Measured properties

- KCl (Fm-3m, sodium chloride structure, 298 K): unit cell (measured) a = 6.28 Å
- Ca3Mg(BO3)2(CO3)(H2O)0.36 (F4132, sakhaite): unit cell (measured) a = 14.685 Å
- Y15C19 (P-421c, Sc15C19 type, tetragonal): unit cell (measured) a = 7.94 Å
- YBa2Cu3O7: unit cell (measured) a = 3.818 Å, b = 3.891 Å, c = 11.677 Å
- Na3Sr3GaAs4 (hexagonal): unit cell (measured) a = 9.603 Å, c = 7.53 Å
- LaCl3(H2O)7 (pseudomonoclinic A-centred cell, Z=4, 298 K): unit cell (measured) b = 10.6 Å
- CaTiO3 (perovskite, orthorhombic): unit cell (measured) a = 5.37 Å, b = 5.44 Å, c = 7.64 Å
- Ni8Hg3S9 (donharrisite): unit cell (measured) a = 11.66 Å, b = 6.91 Å, c = 10.92 Å
- PbCl2 (C23): unit cell (measured) a = 4.534 Å, b = 7.622 Å, c = 9.044 Å
- NdPt0.9Ga3.1 (I4/mmm, BaAl4 type): unit cell (measured) a = 4.269 Å, c = 10.511 Å
- CaSO4 (anhydrite, 299 K): unit cell (measured) a = 6.238 Å, b = 6.991 Å, c = 6.996 Å
- Zn3(AsO4)2(H2O)8 (koettigite): unit cell (measured) b = 13.34 Å
- Eu (Im-3m, bcc): unit cell (measured) a = 4.58 Å
- NbN (powder, hexagonal): unit cell (measured) a = 2.952 Å
- Fe4Be3(SiO4)3S (danalite): unit cell (measured) a = 8.232 Å
- TlSe (tetragonal): unit cell (measured) a = 8.036 Å, c = 7.014 Å
- TiRuP (P-62m, ordered Fe2P type): unit cell (measured) a = 6.325 Å, c = 3.542 Å
- TiB (FeB type): unit cell (measured) a = 4.56 Å, b = 6.12 Å, c = 3.06 Å
- K2Na4Eu2(Si8O19)2(H2O)10 (AV-9): unit cell (measured) a = 23.973 Å, b = 14.04 Å, c = 6.567 Å
- Mn (film, bcc, slightly tetragonally distorted, Mn layers in Fe/Mn multilayers on Ge(001)): unit cell (measured) a = 2.86 Å, c = 2.79 Å
- CaCO3 (P63/mmc, vaterite): unit cell (measured) a = 4.13 Å, c = 8.49 Å
- La2O3 (P321, trigonal): unit cell (measured) a = 3.93 Å, c = 6.12 Å
- Ni5P2 (LT, annealed at 850 °C, in Ni-P-Sn multiphase sample): unit cell (measured) a = 6.617 Å
- CuSO4(H2O)5 (chalcanthite): unit cell (measured) a = 6.116 Å, b = 10.716 Å, c = 5.961 Å